Laboratory data

- Fe(SO4)(OH)(H2O)3 (at 589 nm, amarantite, least principal value): refractive index (experimental) 1.516
- PbSe (long-wavelength index): refractive index (experimental) 4.7
- MoS2 (monolayer, visible): refractive index (experimental) 4.4
- Ge2Sb2Te5 (film, at 405 nm, crystalline phase, 298 K): refractive index (experimental) 2.6
- (NH4)2Co(SO4)2(H2O)6 (at 589 nm, greatest principal value): refractive index (experimental) 1.5032
- CoCl2(H2O)2 (at 589 nm, greatest principal value): refractive index (experimental) 1.721
- K2SO4 (at 589 nm, orthorhombic, middle principal value, 298 K): refractive index (experimental) 1.4947
- Na2S2O3(H2O)5 (at 671 nm, least principal value): refractive index (experimental) 1.4849
- Na2Ca2Al6Si9O30(H2O)8 (C2, at 589 nm, mesolite, approximate, greatest principal value): refractive index (experimental) 1.5053
- CaMgSiO4 (at 589 nm, monticellite, middle principal value): refractive index (experimental) 1.655
- BaTiO3 (at 589 nm, biaxial crystal, greatest principal value, 388 K): refractive index (experimental) 2.466
- Al (at 58.4 nm): refractive index (experimental) 0.71